Researchers measured Be (hexagonal, Reuss value from single-crystal elastic constants, 200 K) and found that its bulk modulus is 115.7 GPa. Researchers measured CuInS2 (I-42d, chalcopyrite) and found that its bulk modulus is 71.1 GPa.